Experimental results

[lab-measured] Al2O3 (R-3c, sapphire, 5 K): thermal conductivity = 184 W/(m K)
[lab-measured] Pb (highest-purity specimen, 100 K): thermal conductivity = 40 W/(m K)
[lab-measured] Al2O3 (R-3c, sapphire, 1173 K): thermal conductivity = 7.5 W/(m K)
[lab-measured] Mo2N (293 K): thermal conductivity = 18 W/(m K)